Measurements on Zn (residual resistivity subtracted, 100 K) yield a resistivity of 1.6 μΩ cm.
Measurements on Ga (orthorhombic, along a, 273 K) yield a resistivity of 16 μΩ cm.
Measurements on Pb (solid at melting point) yield a resistivity of 49 μΩ cm.
Measurements on Ni0.8051Fe0.1587Mo0.0159Cr0.0203 yield a resistivity of 64 μΩ cm.
Measurements on Cu0.4178Pd0.5822 (273 K) yield a resistivity of 46 μΩ cm.
Measurements on Sc (P63/mmc, hcp, in the basal plane, 298 K) yield a resistivity of 68 μΩ cm.
By experiment, one obtains for Au (film, approximate, 298 K) a resistivity of 2.2 μΩ cm.
Measurements on Pt (fcc, 293 K) yield a resistivity of 11 μΩ cm.
By experiment, one obtains for Cd (wrought metal, 293 K) a resistivity of 6.8 μΩ cm.
Measurements on Ca24Al28O64 (2.3e+21 carriers per cm³, mayenite-type electride C12A7:e-, electrical conductivity, fully electron-exchanged electride) yield a resistivity of 667 μΩ cm.
Measurements on Al (conductor-grade aluminium, 293 K) yield a resistivity of 2.8 μΩ cm.
By experiment, one obtains for Lu (P63/mmc, hcp, 298 K) a resistivity of 56 μΩ cm.
By experiment, one obtains for Fe0.412Ni0.588 (300 K) a resistivity of 22 μΩ cm.
Measurements on ZrC0.75 (298 K) yield a resistivity of 146 μΩ cm.
By experiment, one obtains for La (polycrystal, α, 298 K) a resistivity of 62 μΩ cm.
Measurements on TaN (approximate, 298 K) yield a resistivity of 198 μΩ cm.